Experimental results

Q: What Debye temperature has been measured for Ce?
A: 119 K.

Q: What Debye temperature has been measured for Mo (isotope 92Mo, reprocessed to remove carbon, calorimetric)?
A: 458 K.

Task: give the experimental result for Fe (measured at about half the Debye temperature).
Answer: Debye temperature 467 K

Q: What Debye temperature has been measured for Zr (calorimetric, 1.5 K)?
A: 310 K.

Task: give the experimental result for MgO (calorimetric).
Answer: Debye temperature 890 K

Q: What Debye temperature has been measured for Mn (chosen to fit specific heat at 100-300 K, calorimetric, 100 to 300 K)?
A: 350 K.

Task: give the experimental result for Ne (solid, from measurements near half the Debye temperature).
Answer: Debye temperature 60 K

Task: give the experimental result for Zn (from sound velocities, elastic).
Answer: Debye temperature 305 K

Q: What Debye temperature has been measured for Y (at T about half the Debye temperature, calorimetric)?
A: 230 K.

Task: give the experimental result for La (fit where Cv is about half the Dulong-Petit value, calorimetric).
Answer: Debye temperature 132 K

Q: What Debye temperature has been measured for RbAl(SO4)2(H2O)12 (counted per ion, not per atom, elastic)?
A: 141 K.

Q: What Debye temperature has been measured for Rb (from low-temperature specific heat, calorimetric)?
A: 60 K.